Experimental results

[measured] Co0.211Ni0.789 (polycrystal, contains 0.1-0.2 Mg, for Ni, 1433 to 1683 K): diffusion prefactor D0 = 0.45 cm²/s
[measured] Si (substitutional diffusion, intrinsic, for Sb): diffusion prefactor D0 = 0.214 cm²/s
[measured] Na (bcc, for Na): diffusion prefactor D0 = 0.242 cm²/s
[measured] Co0.806Ni0.194 (for Co, 1436 to 1666 K): diffusion prefactor D0 = 0.99 cm²/s
[measured] Zn (P63/mmc, hcp, self-diffusion, for Zn, along c): diffusion prefactor D0 = 0.13 cm²/s
[measured] Si (intrinsic (low dopant concentration), for As): diffusion prefactor D0 = 60 cm²/s
[measured] Ag (for Fe): diffusion prefactor D0 = 2.42 cm²/s
[measured] Ti (Im-3m, β (bcc), for C): diffusion prefactor D0 = 0.006 cm²/s